Values from experiment

- Mo0.923Re0.077 (polycrystal, recrystallized 1 h at 1590 K, swaged rod): Vickers hardness (measured) 179 kgf/mm²
- AlCoCrCu0.5FeNi (polycrystal, bcc, as-cast): Vickers hardness (measured) 458 kgf/mm²